Experimental results

[measured] Na6(SO4)2CO3 (Pmmn, at 589 nm, burkeite, least principal value): refractive index = 1.448
[measured] PbFe3PO4SO4(OH)6 (R3m, at 589 nm, corkite, in the basal plane): refractive index = 1.93
[measured] PbTe (at 488 nm, 298 K): refractive index = 1.2
[measured] InSb (at 7500 nm): refractive index = 4.18
[measured] MgSiO3 (at 589 nm, least principal value, 298 K): refractive index = 1.651
[measured] Pr(NO3)3(H2O)4 (at 589 nm, greatest principal value): refractive index = 1.603
[measured] CaU(UO2)2(CO3)O4(OH)(H2O)7 (P212121, at 589 nm, wyartite, middle principal value): refractive index = 1.89
[measured] K2Ca2(SO4)3 (at 589 nm, only one index listed): refractive index = 1.527
[measured] MnFe2O4 (Fd-3m, at 589 nm, jacobsite, spinel): refractive index = 2.3
[measured] Ga0.40In0.60P0.15As0.85 (F-43m, at 1550 nm, zincblende): refractive index = 3.55
[measured] K2CuCl4(H2O)2 (P42/mnm, at 589 nm, mitscherlichite, along c): refractive index = 1.613
[measured] C (at 2500 nm, diamond): refractive index = 2.382